Values from experiment

formula, source, unit cell
"H2 (P63/mmc, hcp, 4 K)", measured, "a = 3.75 Å, c = 6.12 Å"
Ga(OH)3 (sohngeite), measured, "a = 7.487 Å, b = 7.438 Å, c = 7.496 Å"